Hg0.71Cd0.29Te (80 K) | experimental | band gap 0.22 eV